Values from experiment

## Zr (mean over 0-100 C, 273 to 373 K)
Measured results
thermal conductivity: 22.6 W/(m K)

## Si
Measured results
thermal conductivity: 139.4 W/(m K)

## TiO2 (in the basal plane, 273 K)
Measured results
thermal conductivity: 9 W/(m K)

## Hf (with 2 at% Zr, 323 K)
Measured results
thermal conductivity: 22.32 W/(m K)

## MoSi2 (ceramic, 923 K)
Measured results
thermal conductivity: 23.8 W/(m K)

## Fe (573 K)
Measured results
thermal conductivity: 54.7 W/(m K)

## Cu2ZnSnSe4 (I-42m, stannite, 298 K)
Measured results
thermal conductivity: 3.2 W/(m K)

## PbTe (polycrystal, 9.5e+17 carriers per cm³, total, p-type, undoped, spark plasma sintered, 100 nm to 1 um grains, 95% dense, 298 K)
Measured results
thermal conductivity: 2.2 W/(m K)

## Al2O3 (R-3c, ceramic, α, corundum, guideline value, technical ceramic, 293 K)
Measured results
thermal conductivity: 30 W/(m K)

## Ni (173 K)
Measured results
thermal conductivity: 113 W/(m K)

## SrSO4 (celestite, crystal orientation unknown, 273 K)
Measured results
thermal conductivity: 1.88 W/(m K)

## Mg2Si (lattice part, 298 K)
Measured results
thermal conductivity: 7.9 W/(m K)

## Si (diamond)
Measured results
thermal conductivity: 148 W/(m K)

## Au (average over an unstated temperature range, not a room-temperature value)
Measured results
thermal conductivity: 311.42 W/(m K)

## W (1473 K)
Measured results
thermal conductivity: 96.2 W/(m K)

## Sr (fcc, 298 K)
Measured results
thermal conductivity: 35.3 W/(m K)

## SiC (P63mc, 6H, 300 K)
Measured results
thermal conductivity: 325 W/(m K)

## U (polycrystal, alpha, 922 K)
Measured results
thermal conductivity: 38.1 W/(m K)

## (NbSe4)3I (total, sample 1.62 mm thick, absolute accuracy about 20%, 298 K)
Measured results
thermal conductivity: 17.5 W/(m K)

## Nb (Im-3m, bcc, 298 K)
Measured results
thermal conductivity: 53.1 W/(m K)

## BeO (ceramic, 99.5% pure, 298 K)
Measured results
thermal conductivity: 260 W/(m K)

## Al (Fm-3m, fcc, 273 K)
Measured results
thermal conductivity: 236 W/(m K)

## SnSe (polycrystal, approximate, undoped, pressed sample, 800 K)
Measured results
thermal conductivity: 0.5 W/(m K)

## Ta2O5 (film, thin film coating)
Measured results
thermal conductivity: 0.2 W/(m K)